Measured properties

formula & method & surface energy [J/m²] \\
\hline
Si (fracture surface energy, in liquid N2, 77 K) & experiment & 1.8 \\
MgO ((100) face, periclase, in liquid nitrogen, 77 K) & experiment & 1.2 \\
KCl ((100) face, 298 K) & experiment & 0.11 \\
CaF2 (in liquid nitrogen, 77 K) & experiment & 0.5 \\
BaF2 (Fm-3m, fluorite) & experiment & 0.35 \\
KCl ((100) face, effective fracture surface energy, may include plastic work, 298 K) & experiment & 0.11 \\
MgO (solid-vapour) & experiment & 1.2 \\
BaF2 (fracture surface energy, in liquid nitrogen, 77 K) & experiment & 0.3 \\
NaCl ((100) face, in liquid N2, 77 K) & experiment & 0.317 \\
CaF2 (fracture surface energy by cleavage, in liquid N2, 77 K) & experiment & 0.5 \\
KCl (Fm-3m, (100) face, NaCl structure) & experiment & 0.11 \\
CaF2 (Fm-3m, fluorite) & experiment & 0.51 \\
MgO ((100) face, in air, 298 K) & experiment & 1.15 \\
Si ((111) face) & experiment & 1 \\
Ni ((110) face, 1490 K) & experiment & 1.9 \\
BaF2 ((111) face, fracture energy) & experiment & 0.35 \\